compound, source, diffusion prefactor D0 [cm²/s]
"Ag (self-diffusion, for Ag)", experimental, 0.44
"Ge (electronically intrinsic, for Al, 827 to 1178 K)", experimental, 1000